Reported measurements

- W: Knoop hardness (lab-measured) 485 kgf/mm²
- VB2 (100 g load, 294 K): Knoop hardness (lab-measured) 2800 kgf/mm²
- B4C: Knoop hardness (lab-measured) 3000 kgf/mm²
- Al2O3 (R-3c, corundum): Knoop hardness (lab-measured) 2020 kgf/mm²